Experiment gives NiZn (P4/mmm, L1_0) a unit cell of a = 2.73 Å, c = 3.19 Å.
Experiments find that LaB6 (Pm-3m, possible B vacancies) has a unit cell of a = 4.157 Å.
Experiment gives In2Se3 (hcp, room-temperature form, 298 K) a unit cell of a = 4.01 Å, c = 19.24 Å.
Experiment gives Nb3Rh0.10Au0.90 (Pm-3n, Cr3Si type) a unit cell of a = 5.196 Å.
Experiment gives YMnO3 (P63cm, hexagonal) a unit cell of a = 6.141 Å, c = 11.4 Å.
Experiments find that Nb2N (hexagonal close-packed) has a unit cell of a = 3.058 Å, c = 4.961 Å.
Experiments find that Tl4GeS4 (monoclinic) has a unit cell of b = 11.23 Å.
Experiments find that Sr2Pr3F(SiO4)3 (P63/m, apatite) has a unit cell of a = 9.675 Å, c = 7.158 Å.
Experiments find that Ca2Mg0.2Al1.6Si1.2O7 (P-421m, powder, melilite) has a unit cell of a = 7.708 Å, c = 5.058 Å.
Experiment gives Ca4P6O19 (trömelite, triclinic) a unit cell of a = 9.4 Å, b = 13.39 Å, c = 7.07 Å.
Experiment gives MgSO4(H2O) (kieserite) a unit cell of a = 6.9 Å, c = 7.54 Å.
Experiment gives KMgAsO4(H2O)6 (struvite type) a unit cell of a = 6.99 Å, b = 6.22 Å, c = 11.26 Å.